Laboratory data

- Bi (rhombohedral, 173 K): resistivity (lab-measured) 76 μΩ cm
- Ti (polycrystal, 273 K): resistivity (lab-measured) 43 μΩ cm
- Co (polycrystal, 573.2 K): resistivity (lab-measured) 20 μΩ cm
- Cr2AlC (300 K): resistivity (lab-measured) 62 μΩ cm
- Au (after 10% elongation at room temperature, 293 K): resistivity (lab-measured) 2.4 μΩ cm
- Ba (300 K): resistivity (lab-measured) 34 μΩ cm
- Ir (273 K): resistivity (lab-measured) 4.7 μΩ cm
- Ca (ideal, residual resistivity subtracted, 250 K): resistivity (lab-measured) 2.7 μΩ cm
- Al (annealed, 293 K): resistivity (lab-measured) 2.8 μΩ cm
- Co2Cr0.6Fe0.4Al (polycrystal, B2, not annealed): resistivity (lab-measured) 90 μΩ cm
- Tb (ideal, residual resistivity subtracted, 250 K): resistivity (lab-measured) 108 μΩ cm
- Mo (given as electrical conductivity): resistivity (lab-measured) 5.3 μΩ cm
- Gd (ideal, residual resistivity subtracted, 295 K): resistivity (lab-measured) 134 μΩ cm
- Ti (ideal resistivity, 295 K): resistivity (lab-measured) 43 μΩ cm
- Al (99.96% pure, 293 K): resistivity (lab-measured) 2.7 μΩ cm
- Ag0.983Pt0.017 (formula converted from nominal weight percent): resistivity (lab-measured) 3.5 μΩ cm
- CoFeNiPd (Fm-3m, polycrystal, fcc, annealed at 800 C for 4 days): resistivity (lab-measured) 8.1 μΩ cm
- CoSi2 (film, Co layer fully reacted at 700 C): resistivity (lab-measured) 16 μΩ cm
- Au (conductivity, 99.9% pure, 273 K): resistivity (lab-measured) 2.2 μΩ cm
- W0.75Re0.25 (polycrystal, 0.5 mm wire, 1273 K): resistivity (lab-measured) 55 μΩ cm
- Tl (electrical conductivity, 298 K): resistivity (lab-measured) 18 μΩ cm
- Os: resistivity (lab-measured) 8.3 μΩ cm
- Ti (hcp, 298 K): resistivity (lab-measured) 44 μΩ cm
- NbCoSb (polycrystal, 6.1e+21 carriers per cm³, half-Heusler, hot pressed, nominal composition, small amount of impurities, 298 K): resistivity (lab-measured) 285 μΩ cm
- Hg (solid, 233.95 K): resistivity (lab-measured) 26 μΩ cm
- Tl (372 K): resistivity (lab-measured) 25 μΩ cm
- Au (1000 K): resistivity (lab-measured) 8.8 μΩ cm
- U (polycrystal, residual resistivity subtracted, 295 K): resistivity (lab-measured) 30 μΩ cm
- Sb (grey, 293 K): resistivity (lab-measured) 40 μΩ cm
- TiN (cubic (A1)): resistivity (lab-measured) 11 μΩ cm
- Bi2Sr2CaCu2O8 (Bi2212, in the basal plane, 300 K): resistivity (lab-measured) 150 μΩ cm
- Fe0.717Al0.283 (16 wt% Al, typical value): resistivity (lab-measured) 150 μΩ cm